Reported measurements

By experiment, one obtains for TiBr4 (cubic) a unit cell of a = 11.3 Å.
By experiment, one obtains for BaHgS2 (orthorhombic) a unit cell of a = 4.21 Å, b = 14.38 Å, c = 7.33 Å.
Measurements on LaSrAlO4 (I4/mmm, K2NiF4 type) yield a unit cell of a = 3.761 Å, c = 12.649 Å.
Measurements on CuNdPbS3 yield a unit cell of a = 8.2 Å, b = 8.8 Å, c = 7.92 Å.
By experiment, one obtains for Np2C3 (I-43d, Pu2C3 type) a unit cell of a = 8.103 Å.
By experiment, one obtains for Mo2C (β, hP3) a unit cell of a = 3.01 Å.
By experiment, one obtains for Na6Be2O5 (tetragonal) a unit cell of a = 5.67 Å, c = 10.21 Å.
Measurements on HfAl2 (P63/mmc, MgZn2 type (C14)) yield a unit cell of a = 5.244 Å.